Values from experiment

Cr2GeC (211 MAX phase, theoretical density from lattice parameters) was studied experimentally, and its density equals 6.9 g/cm³.
As (gray, 298 K) was studied experimentally, and its density equals 5.8 g/cm³.
As measured, Mg(OH)2 (trigonal, 298 K) is found to have a density of 2.4 g/cm³.
As measured, CaAl2O4(H2O)10 (pseudo-hexagonal CAH10) is found to have a density of 1.7 g/cm³.
As measured, Be3Al2Si6O18 (P6/mcc, beryl, natural blue-green, up to 1.2% Fe, 0.08% Cr, 0.06% V) is found to have a density of 2.7 g/cm³.
As measured, Hg2I2 (I4/mmm, moschelite, X-ray density from cell) is found to have a density of 7.8 g/cm³.
As measured, NbSi2 (hexagonal) is found to have a density of 5.5 g/cm³.
PuB2 was studied experimentally, and its density equals 13 g/cm³.